Experimental results

Task: give the experimental result for Y2WO6.
Answer: standard entropy 155 J/(mol K)

Q: What standard entropy has been measured for CoCO3 (hexagonal)?
A: 89 J/(mol K).

Q: What standard entropy has been measured for CuFeS2 (chalcopyrite, 298 K)?
A: 125 J/(mol K).

Task: give the experimental result for VI3 (298 K).
Answer: standard entropy 212 J/(mol K)

Q: What standard entropy has been measured for HgTe (298 K)?
A: 107 J/(mol K).

Q: What standard entropy has been measured for CuSO4(H2O)3 (bonattite, 298 K)?
A: 221 J/(mol K).

Task: give the experimental result for KAl3Si3O10(OH)2 (muscovite, Al/Si disordered, 298.15 K).
Answer: standard entropy 306 J/(mol K)

Q: What standard entropy has been measured for Sc2O3 (298 K)?
A: 77 J/(mol K).

Task: give the experimental result for Sn (I41/amd, white, 298.15 K).
Answer: standard entropy 51 J/(mol K)

Task: give the experimental result for InSb (F-43m, zincblende, 298 K).
Answer: standard entropy 86 J/(mol K)

Task: give the experimental result for NH4HS (298 K).
Answer: standard entropy 98 J/(mol K)

Q: What standard entropy has been measured for K2SiF6 (cubic)?
A: 236 J/(mol K).

Task: give the experimental result for Mg(OH)2 (298 K).
Answer: standard entropy 64 J/(mol K)

Q: What standard entropy has been measured for BN (graphite type, 298 K)?
A: 15 J/(mol K).

Q: What standard entropy has been measured for Sb (298 K)?
A: 46 J/(mol K).

Task: give the experimental result for BiNi (298 K).
Answer: standard entropy 88 J/(mol K)